Experimental results

Task: give the experimental result for Ti3SiC2 (312 MAX phase, for Ti-Si).
Answer: bond length 2.696 Å

Q: What bond length has been measured for Ni(OH)2 (CdX2 type (layered), for Ni-O)?
A: 2.073 Å.

Q: What bond length has been measured for Cs2PbI2Cl2 (I4/mmm, K2NiF4 type, for Pb-Cl, 293 K)?
A: 2.82 Å.

Task: give the experimental result for Cu4Bi4S9 (Pnma, within S2 group, for S-S).
Answer: bond length 2.095 Å

Q: What bond length has been measured for Ti3N1.3 (R-3m, powder, η, for Ti-N)?
A: 2.1 Å.

Task: give the experimental result for CrS (four short bonds of distorted octahedron, for Cr-S).
Answer: bond length 2.43 Å

Task: give the experimental result for CoS (P63/mmc, NiAs type, mean M-X distance, for Co-S).
Answer: bond length 2.34 Å

Q: What bond length has been measured for KAl2(OH)2AlSi3O10 (muscovite (monoclinic), mean of inner 6 K-O, for K-O)?
A: 2.85 Å.

Task: give the experimental result for YBa2Cu4O8 (Cmmm, Y-124, Cu2-O2 site pair, for Cu-O).
Answer: bond length 1.935 Å

Task: give the experimental result for Pu (monoclinic, for Pu-Pu, 298 K).
Answer: bond length 2.57 Å

Task: give the experimental result for SeNiO3 (Pnma, powder, orthorhombic perovskite, average over NiO6 octahedron, for Ni-O, 298 K).
Answer: bond length 2.114 Å

Task: give the experimental result for Ag2Cr2O7 (bridging Cr-O bond, longer than non-bridging, for Cr-O).
Answer: bond length 1.78 Å

Q: What bond length has been measured for NaCrSi2O6 (ureyite (clinopyroxene), mean of 6 bonds, M1 site, for Cr-O)?
A: 1.988 Å.

Q: What bond length has been measured for Li2Si2O5 (mean over LiO4 tetrahedron, for Li-O)?
A: 1.94 Å.

Task: give the experimental result for TbBr3 (for Tb-Br).
Answer: bond length 2.855 Å

Q: What bond length has been measured for Ga0.47In0.53As (for Ga-As)?
A: 2.47 Å.

Q: What bond length has been measured for SeCl3AlCl4 (short bond, one of three, for Se-Cl)?
A: 2.11 Å.

Task: give the experimental result for ThNi2Si2 (I4/mmm, ThCr2Si2 type, for Ni-Si).
Answer: bond length 2.32 Å

Q: What bond length has been measured for AgCl (6-coordinated, for Ag-Cl)?
A: 2.77 Å.

Task: give the experimental result for Cr(NH3)6HgCl5 (Fd-3c, for Cr-N).
Answer: bond length 2.079 Å

Task: give the experimental result for FeO (for Fe-O).
Answer: bond length 2.15 Å

Task: give the experimental result for Fe3(PO4)2(H2O)1 (mean over PO4 tetrahedra, for P-O).
Answer: bond length 1.545 Å

Task: give the experimental result for Be3Al2Si6O18 (beryl, mean over the six bonds of the octahedral site, for Al-O).
Answer: bond length 1.906 Å

Task: give the experimental result for RbFeS2 (C2/c, for Fe-Fe).
Answer: bond length 2.71 Å

Q: What bond length has been measured for Ca2MgSi2O7 (P-421m, åkermanite, four shorter of eight Ca-O bonds, for Ca-O)?
A: 2.4 Å.

Q: What bond length has been measured for ZnGeN2 (orthorhombic, average over the bonds, for Ge-N)?
A: 1.88 Å.

Task: give the experimental result for BaCoF4 (Cmc21, for Co-F).
Answer: bond length 1.972 Å

Q: What bond length has been measured for LiBr (for Li-Br, 298 K)?
A: 2.745 Å.

Task: give the experimental result for Li2Al2Si3O10 (P6222, high-quartz solid solution, mixed Al/Si site, for (Al,Si)-O).
Answer: bond length 1.649 Å

Q: What bond length has been measured for Ca3Al2(SiO4)3 (Ia-3d, garnet, for Si-O)?
A: 1.7 Å.

Task: give the experimental result for InAs (for In-As, 300 K).
Answer: bond length 2.62 Å

Task: give the experimental result for Ca3Fe2Si3O12 (Ia-3d, garnet, tetrahedral Z site, for Si-O).
Answer: bond length 1.643 Å